Reported measurements

In the laboratory, SrSe (298 K) shows a cohesive energy of 191 kcal/mol.
According to lab measurements, Sm (heat of atomization at 298 K, 298 K) has a cohesive energy of 50 kcal/mol.